In the laboratory, GaAs (293 K) shows an elastic constant C12 of 54 GPa. In the laboratory, Al (Fm-3m, fcc, 298 K) shows an elastic constant C12 of 61 GPa. In the laboratory, AgCl (300 K) shows an elastic constant C12 of 36 GPa. According to lab measurements, Al2O3 (R-3c, α, 900 K) has an elastic constant C12 of 167 GPa.